Values from experiment

When Zr (P63/mmc, hcp, for Zr-Zr, 298 K) is measured, the bond length is 3.17 Å.

Researchers measured Fe4Al18Si8O46(OH)2 (C2/m, staurolite, mean of 6 bonds, Al1B site, for Al-O) and found that its bond length is 1.914 Å.

Researchers measured BaIrO3 (C2/m, 5H, mean of Ir1O6 octahedron, for Ir-O, 298 K) and found that its bond length is 1.985 Å.

Researchers measured Zr (P63/mmc, hcp, for Zr-Zr, 298 K) and found that its bond length is 3.172 Å.

When CaMgSiO4 (olivine, shortest, M(1)-O(2), for Mg-O) is measured, the bond length is 2.091 Å.

When La0.7Ca0.3MnO3 (perovskite, Mn-O1 bond, for Mn-O) is measured, the bond length is 1.962 Å.

Researchers measured ZnSe (F-43m, sphalerite, for Zn-Se) and found that its bond length is 2.43 Å.

When TiH (cubic, shortest metal-metal distance, not Ti-H, for Ti-Ti) is measured, the bond length is 3.11 Å.

When In(OH)SO4(H2O)2 (P21/m, for In-O) is measured, the bond length is 2.16 Å.

Researchers measured AlSb (F-43m, zincblende, for Al-Sb) and found that its bond length is 2.66 Å.

When CeN (six-coordinate structure, for Ce-N) is measured, the bond length is 2.5 Å.

Researchers measured U2NiC3 (Pnma, for U-C) and found that its bond length is 2.329 Å.

Researchers measured K2Pb(BeF4)2 (R-3m, palmierite type, for Pb-F) and found that its bond length is 2.62 Å.

Researchers measured IrTe2 (CdX2 type (layered), for Ir-Te) and found that its bond length is 2.65 Å.

Researchers measured NaI (Fm-3m, rock salt, for Na-I) and found that its bond length is 3.24 Å.

Researchers measured CsDyP2O7 (P21/c, shortest of the Cs-O bonds, for Cs-O) and found that its bond length is 3.073 Å.

When Sm17(Fe4B4)15 (P42/n, for Sm-Sm) is measured, the bond length is 3.46 Å.

Researchers measured Cu60Zr40 (amorphous, longer of two subshells, for Cu-Zr) and found that its bond length is 3.05 Å.

Researchers measured Rh3Te2 (orthorhombic, for Rh-Te) and found that its bond length is 2.61 Å.

Researchers measured Na0.21Nb6Cl10.5O3 (mean, inner Cl ligand, for Nb-Cl) and found that its bond length is 2.466 Å.

Researchers measured YBa2Cu3O7.3 (P4/mmm, ceramic, tetragonal, Ba-O(1), fully occupied O site, for Ba-O, 298 K) and found that its bond length is 2.758 Å.

Researchers measured Ce2O3 (for Ce-O) and found that its bond length is 2.44 Å.

Researchers measured U2N2As (P-3m1, Ce2O2S type, for U-N, 4 K) and found that its bond length is 2.29 Å.

Researchers measured Mo (bcc, for Mo-Mo) and found that its bond length is 2.73 Å.